Laboratory data

composition	density (experimental) [g/cm³]
CdS (greenockite, specific gravity, 298 K)	4.9
Mg2Sn (cubic, 298 K)	3.6
AgCuSe (eucairite, X-ray density from cell)	7.91
BeO (ceramic, 99.5% pure, 298 K)	3
CaAl4O7 (293 K)	2.91
V (298 K)	5.98
EuSi2 (β)	5.5
Hg2PbS2I2 (tetragonal)	7.349
In0.47Ga0.53As	5.49
PbCO3 (Pnma, cerussite)	6.574
Pt0.875Rh0.125 (298 K)	20.6
HIO3 (orthorhombic, 273 K)	4.629
Cu	8.82
Fe88B12 (amorphous)	7.45
Zr (commercial grade containing Hf, cold-rolled)	6.505
PbFCl (matlockite)	7.111
Ni	8.78
CdS (P63mc, wurtzite)	4.83
Nb (bcc)	8.578
MgGeN2 (Pna21, powder, X-ray density)	4.41
Am (P63/mmc, α, double hcp, 293 K)	13.6
WB (tetragonal)	16
MnTe (hexagonal)	6.2
(NH4)2SO4 (293 K)	1.774
O2F2 (solid, solid state, 108 K)	1.912
As (grey)	5.87
Cs2Hg3Se4 (orthorhombic)	6.83
SrN2O2(H2O)5 (298 K)	2.173
Ag7GeSe5I (cubic, calculated from X-ray cell, 475 K)	6.626
Ta2C	15.04
Mg2P2O7(H2O)3 (amorphous, specific gravity)	2.56
Pd0.895Ru0.105 (Pd-10 wt% Ru)	12